Zn (average value) by measurement -> heat capacity 25.5 J/(mol K)
Sn by measurement -> heat capacity 27.5 J/(mol K)
Th(SO4)2 (298 K) by measurement -> heat capacity 171 J/(mol K)
Pb3(PO4)2 by measurement -> heat capacity 270 J/(mol K)